{"formula": "Ca(UO2)2(PO4)2(H2O)10 (at 589 nm, autunite)", "source": "measured", "birefringence": 0.024}
{"formula": "Al2SiO5 (at 589 nm, kyanite)", "source": "measured", "birefringence": 0.017}